Laboratory data

[measured] CeO2 (298.15 K): heat capacity = 61.56 J/(mol K)
[measured] KMg3AlSi3O10(OH)2 (phlogopite): heat capacity = 361 J/(mol K)
[measured] Au (mean over 0-100 C, 273 to 373 K): heat capacity = 25.5 J/(mol K)
[measured] Al2Si2O5(OH)4 (powder, kaolin, filler grade): heat capacity = 240 J/(mol K)
[measured] BeO (ceramic, BeO > 99%): heat capacity = 25 J/(mol K)
[measured] CoSe2 (extrapolated from heat capacity measurements, 298.15 K): heat capacity = 75.6 J/(mol K)
[measured] Ni(NO3)2(H2O)6: heat capacity = 462 J/(mol K)
[measured] Pu (mean over 0-100 °C, 273 to 373 K): heat capacity = 34.2 J/(mol K)
[measured] Mn (mean over range, 273 to 373 K): heat capacity = 26.4 J/(mol K)
[measured] Ti (298 K): heat capacity = 24.65 J/(mol K)
[measured] Cu0.71Zn0.29 (273 K): heat capacity = 24.7 J/(mol K)
[measured] Ta (Im-3m, bcc): heat capacity = 25.5 J/(mol K)